Measured properties

composition	standard entropy (experimental) [J/(mol K)]
Cr (298 K)	23.64
CoS2 (cattierite, 298 K)	74.8
NaI (298 K)	98.6
BaSiO3 (298 K)	104.6
Al(NH4)(SO4)2(H2O)12 (cubic, 298.15 K)	697
SnF2 (298.15 K)	96.2
CuCl (298 K)	86.19
InSb (298 K)	87.7
SiO2 (cristobalite, 298 K)	42.68
K3Fe(CN)6	420
NaCl (halite, 298.15 K)	72.12
TeI4 (298.15 K)	264
B10H14 (monoclinic)	176
Pb4SiO6 (298 K)	324.68
In(OH)3 (cubic)	107
SrS (298 K)	71.13